Reported measurements

- Hg2SO4 (at 589 nm, least principal value): refractive index (measured) 1.8
- Be (at 12000 nm, 298 K): refractive index (measured) 11
- Al4(SO4)(OH)10(H2O)5 (at 589 nm, felsöbányaite, greatest principal value): refractive index (measured) 1.5
- SiO2 (amorphous, at 226.5 nm, fused silica): refractive index (measured) 1.5
- Sb (at 1500 nm, along c): refractive index (measured) 4.8
- K2SiF6 (hieratite): refractive index (measured) 1.4
- K2Ca2(SO4)3 (at 589 nm, calcium langbeinite, middle principal value): refractive index (measured) 1.5
- As20Ge20S60 (amorphous, film, at 632.8 nm, after light exposure, film under 100 nm thick): refractive index (measured) 2.3
- CaCO3 (at 2172 nm, in the basal plane): refractive index (measured) 1.6
- MgSO4(H2O)7 (at 589 nm, epsomite, greatest principal value): refractive index (measured) 1.5
- NaI (at 1000 nm): refractive index (measured) 1.7
- HgS (P3121, at 589 nm, cinnabar, along c): refractive index (measured) 3.3
- Al2O3 (R-3c, at 2000 nm, sapphire, along c): refractive index (measured) 1.7
- CaTe(CO3)O2 (at 589 nm, mroseite, least principal value): refractive index (measured) 1.8
- Pb5(AsO4)3Cl (at 589 nm, mimetesite, in the basal plane): refractive index (measured) 2.1
- LaNbO4 (fergusonite, middle principal value): refractive index (measured) 2.1